Values from experiment

composition	core-level binding energy (measured) [eV]
MgSeO4 (3d5/2, for Se)	59.5